Laboratory data

- ErVO3 (distorted perovskite, G-type V order, weak ferromagnetic component): magnetic order (measured) antiferromagnetic
- Ba2NiF6 (tetragonal): magnetic order (measured) antiferromagnetic
- MnBi4Te7 (A-type): magnetic order (measured) antiferromagnetic
- KCuF3 (A-type, ferromagnetic ab planes alternating along c): magnetic order (measured) antiferromagnetic
- YBa2Cu3O6 (two-dimensional, moments in CuO2 planes): magnetic order (measured) antiferromagnetic
- UIr: magnetic order (measured) ferromagnetic
- Sr2MnGaO5 (brownmillerite, G-type, Mn moments normal to MnO2 planes, oxygen excess near 0): magnetic order (measured) antiferromagnetic
- TmPt2Si2 (P4/nmm, CaBe2Ge2 type): magnetic order (measured) ferromagnetic
- Fe1.2Ti0.8O3 (R-3, polycrystal, ilmenite, 78 K): magnetic order (measured) ferrimagnetic
- Ba2Co2Fe12O22 (Y-type hexaferrite): magnetic order (measured) ferrimagnetic
- TbCu2Si2 (I4/mmm, ThCr2Si2 type): magnetic order (measured) antiferromagnetic
- Fe2.85Mn0.15Si: magnetic order (measured) ferromagnetic